Reported measurements

compound & method & resistivity [μΩ cm] \\
\hline
Y2Rh3Sn5 (polycrystal, cast sample, 290 K) & experiment & 48 \\
Pd81Si19 (amorphous, splat-quenched metallic glass, 298 K) & experiment & 80 \\
Sc0.32Er0.68As (film, 200 A thick epitaxial film, 298 K) & experiment & 50 \\
Na (Im-3m, bcc, 298 K) & experiment & 5 \\